Values from experiment

Ni (at 632.8 nm) by measurement -> extinction coefficient 3.72
Al (at 17.1 nm, near absorption edge, low-absorption side) by measurement -> extinction coefficient 0.0042
GaAs (at 206 nm) by measurement -> extinction coefficient 2.47
Ag (at 600 nm, 300 K) by measurement -> extinction coefficient 4.09
As2Se3 (at 100000 nm, along c) by measurement -> extinction coefficient 0.81
SiC (at 2000 nm, in the basal plane) by measurement -> extinction coefficient 0.0004
Se (at 635 nm, along c) by measurement -> extinction coefficient 0.5245
InSb (at 488 nm, 298 K) by measurement -> extinction coefficient 2.2
Au (film, at 135 nm, evaporated) by measurement -> extinction coefficient 1.048
As2Se3 (amorphous, film, at 632.8 nm, 60 nm film) by measurement -> extinction coefficient 0.05587
ZrO2 (film, at 632.8 nm, anodic oxide film grown on Zr, 298 K) by measurement -> extinction coefficient 0.033
Si (at 800 nm) by measurement -> extinction coefficient 0.0055
GaAs (film, at 546.1 nm, (111) epitaxial film, 25 um, on spinel) by measurement -> extinction coefficient 0.459
LaF3 (film, at 193 nm, hexagonal, depends on deposition conditions) by measurement -> extinction coefficient 0.0003
InP (at 400 nm) by measurement -> extinction coefficient 1.41
LiF (at 17860 nm) by measurement -> extinction coefficient 1.11
Se (at 488 nm, in the basal plane) by measurement -> extinction coefficient 0.55
Fe (film, at 2500 nm, indicative, varies with preparation) by measurement -> extinction coefficient 8.076
Cu (at 440 nm) by measurement -> extinction coefficient 2.5565
Au (film, at 2.478 nm) by measurement -> extinction coefficient 0.0056
Ga (film, at 580 nm, thin solid film) by measurement -> extinction coefficient 2.6436
PbS (at 86.1 nm) by measurement -> extinction coefficient 0.606
HfO2 (film, at 633 nm, ion-beam sputtered, substrate at 200 C, 650 V, 600 mA) by measurement -> extinction coefficient 0.000132
Li (at 2296 nm) by measurement -> extinction coefficient 12.6